{"formula": "Sr (corrected to 0 K, 0 K)", "source": "experimental", "cohesive energy [kcal/mol]": 39}
{"formula": "Re (0 K)", "source": "experimental", "cohesive energy [kcal/mol]": 187}
{"formula": "Ta (enthalpy of atomization at 298 K, 298 K)", "source": "experimental", "cohesive energy [kcal/mol]": 186.9}
{"formula": "Sm (α (rhombohedral), enthalpy of atomization, 298 K)", "source": "experimental", "cohesive energy [kcal/mol]": 49.3}